| composition | static permittivity, lab-measured |
|---|---|
| KBr | 4.9 |
| CaTiO3 (perovskite, at 50 Hz) | 170 |
| Ba0.7Sr0.3TiO3 (ceramic, tetragonal, at 1 kHz, grain size 0.41 um, loss tangent 0.97, 298 K) | 1553 |
| Y1.2Gd1.8Fe5O12 (ceramic, garnet, at 1 GHz) | 13 |
| KAlSi2O6 (leucite, radio frequencies, natural mineral) | 7.13 |
| Sm0.5Na0.5TiO3 (perovskite, at 10 GHz) | 80 |
| RbH2PO4 (unclamped, in the basal plane) | 41.4 |
| Pb2FeNbO6 (rhombohedral, approximate, 298 K) | 1200 |
| TlNO3 (at 500 kHz, 293 K) | 16.5 |
| BaTiO3 (film, at 1 GHz, doped with 1 mol% La, epitaxial on LaAlO3) | 695 |
| SiO2 (quartz, x-cut and y-cut plates) | 4.6 |
| Bi2(Zn0.3333Ta0.6667)2O7 (ceramic, microwave frequency) | 51.8 |